Experimental results

Researchers measured BaFe12O19 (bulk material) and found that its saturation magnetisation is 0.471 T.

When Fe (99.9% pure, bulk) is measured, the saturation magnetisation is 2.16 T.